{"formula": "BN (F-43m, cubic (c-BN))", "source": "lab-measured", "Poisson's ratio": 0.09}